Experimental results

Q: What unit cell has been measured for Ce0.5Y0.5PdAl (P-62m, ZrNiAl type, phase 1 of two coexisting isostructural phases, nominal composition, high-temperature setup, 298 K)?
A: a = 7.212 Å, c = 4.074 Å.

Task: give the experimental result for Sr (P63/mmc, hcp, phase possibly stabilised by impurities, 521 K).
Answer: unit cell a = 4.32 Å, c = 7.06 Å

Task: give the experimental result for Ti (P63/mmc, powder, hcp, unmilled loose powder).
Answer: unit cell a = 2.95 Å, c = 4.68 Å

Q: What unit cell has been measured for BaSeS2O6(H2O)2 (orthorhombic)?
A: a = 9 Å, b = 17.84 Å, c = 10.74 Å.

Task: give the experimental result for LiV2O5 (powder, γ).
Answer: unit cell a = 9.69 Å, b = 3.6 Å, c = 10.67 Å

Q: What unit cell has been measured for HfSiO4 (I41/amd, hafnon)?
A: a = 6.573 Å, c = 5.964 Å.

Task: give the experimental result for Nb3Ni2AlC (Fd-3m, η-carbide type).
Answer: unit cell a = 11.55 Å

Q: What unit cell has been measured for BaAlF5 (β)?
A: a = 5.148 Å, b = 19.556 Å, c = 7.553 Å.